Laboratory data

composition, source, unit cell
TbB6, experimental, a = 4.101 Å
Ti2TlC (MAX phase), experimental, "a = 3.15 Å, c = 13.98 Å"
Al0.941Zn0.059 (298 K), experimental, a = 4.045 Å
"La0.925Eu0.05Bi0.025(BO2)3 (powder, α, monoclinic)", experimental, "a = 7.939 Å, b = 8.149 Å, c = 6.478 Å"
"Cr7Ni3 (P42/mnm, tetragonal)", experimental, "a = 8.71 Å, c = 4.49 Å"
"MgHg2 (I4/mmm, MoSi2 type)", experimental, "a = 3.838 Å, c = 8.799 Å"
"Al1.84N0.16O2.52 (γ, 16 mol% AlN)", experimental, a = 7.927 Å
"Dy3Si3Al3O12N2 (P321, powder, U-phase, nominal composition, slightly variable)", experimental, "a = 7.842 Å, c = 4.812 Å"
NpN (cubic), experimental, a = 4.887 Å
"Bi2O3 (δ, fcc, 1047 K)", experimental, a = 5.66 Å
"Cu2MnSn (cubic, CaF2-related)", experimental, a = 6.17 Å
"Pb5Sb4S11 (α, boulangerite, monoclinic)", experimental, c = 8.09 Å